Values from experiment

Task: give the experimental result for (NH4)2SiF6 (Fm-3m, cryptohalite).
Answer: unit cell a = 8.395 Å

Q: What unit cell has been measured for La (hexagonal, 298 K)?
A: a = 3.77 Å.